Values from experiment

- CaAu2Si2 (I4/mmm, ThCr2Si2 type): unit cell (experimental) a = 4.32 Å, c = 10.02 Å
- CeCd2 (P-3m1, CdI2 type): unit cell (experimental) a = 5.073 Å, c = 3.45 Å
- CaV2O6(H2O)2 (metarossite): unit cell (experimental) a = 7.065 Å, b = 7.769 Å, c = 6.215 Å
- V3O7 (monoclinic, 298 K): unit cell (experimental) a = 21.921 Å, b = 3.679 Å, c = 18.341 Å
- B2O (rhombohedral, graphite type): unit cell (experimental) a = 7.98 Å, c = 9.09 Å
- Fe2TiO5 (pseudobrookite): unit cell (experimental) a = 9.79 Å, b = 9.93 Å, c = 3.725 Å
- Ag6.4Hg0.8SiSe6 (cubic β-phase): unit cell (experimental) a = 10.881 Å
- Ba0.95Ca0.05Ti0.95Zr0.03Sn0.02O3 (P4mm, tetragonal perovskite, coexists with orthorhombic phase, 298 K): unit cell (experimental) a = 4.007 Å, c = 4.037 Å
- ThC0.95 (Fm-3m, NaCl type): unit cell (experimental) a = 5.335 Å
- Mn4N (perovskite): unit cell (experimental) a = 3.857 Å
- Al2NiO4 (cubic): unit cell (experimental) a = 8.066 Å
- LaHg2 (P6/mmm, AlB2 type): unit cell (experimental) a = 4.958 Å, c = 3.64 Å
- AuGa2 (Fm-3m, fluorite type (C1)): unit cell (experimental) a = 6.07 Å
- SmBi3Ti3O12: unit cell (experimental) a = 5.38 Å, b = 5.38 Å, c = 32.8 Å
- Fe3DyH1.7 (R-3m, Be3Nb type): unit cell (experimental) a = 5.25 Å, c = 25.54 Å
- Li0.11Mn0.89Se (Fm-3m, NaCl type): unit cell (experimental) a = 5.439 Å
- KAlSi3O8 (triclinic, intermediate structural state (gamma 88.86 deg), K-exchanged synthetic albite): unit cell (experimental) a = 8.602 Å, b = 12.995 Å, c = 7.205 Å
- ThCl4 (β (tetragonal)): unit cell (experimental) a = 8.491 Å, c = 7.483 Å
- Sb2O3 (valentinite): unit cell (experimental) a = 4.92 Å, b = 12.46 Å, c = 5.42 Å
- PrCo4B (P6/mmm, CeCo4B type, 298 K): unit cell (experimental) c = 6.88 Å
- CaNi5 (P6/mmm, CaCu5 type): unit cell (experimental) a = 4.95 Å, c = 3.936 Å
- Pb(Fe2Cu)(SO4)2(OH)6 (beaverite-(Cu)): unit cell (experimental) a = 7.293 Å, c = 17.242 Å
- NiSi (η-NiSi (Bd), MnP type, Pbnm setting): unit cell (experimental) a = 5.628 Å, b = 5.19 Å, c = 3.33 Å
- CuLa3SnS7 (hexagonal): unit cell (experimental) c = 6.027 Å